composition, source, activation energy of diffusion [eV]
"Fe (Fm-3m, γ, for C)", experimental, 1.4
Cu (for Cu), experimental, 2.2